Experiments find that Ge (p-type, net acceptors 3e16 cm-3) has a unit cell of a = 5.657 Å.
Experiment gives CsHgNdSe3 (orthorhombic, 153 K) a unit cell of a = 4.32 Å, b = 15.777 Å, c = 11.198 Å.
Experiments find that Co0.3Ni0.4Fe2.3O4 (Fd-3m, powder, spinel) has a unit cell of a = 8.365 Å.
Experiments find that Ca2B4O4(OH)7Cl(H2O)7 (hydrochlorborite) has a unit cell of a = 22.783 Å, b = 8.745 Å, c = 17.066 Å.
Experiment gives Be2C (film, cubic) a unit cell of a = 4.33 Å.
Experiments find that Mn3O4 (distorted spinel) has a unit cell of a = 8.13 Å, c = 9.43 Å.
Experiment gives CaEr0.5Ta0.5O3 (monoclinic perovskite) a unit cell of a = 4.02 Å, b = 4.01 Å, c = 4.02 Å.
Experiments find that MgTe (hP4) has a unit cell of a = 4.54 Å.
Experiment gives Ca10(PO4)6F1.5Cl0.5 (powder, apatite) a unit cell of a = 9.488 Å, c = 6.862 Å.
Experiments find that ZrC0.80 (Fm-3m, NaCl type, 296 K) has a unit cell of a = 4.698 Å.
Experiments find that UPt2 (oC12, distorted InNi2 type) has a unit cell of a = 5.6 Å, b = 9.68 Å, c = 4.12 Å.
Experiments find that Rh0.654Ru0.346 (α, annealed at 1700 °C, coexisting with ε) has a unit cell of a = 3.807 Å.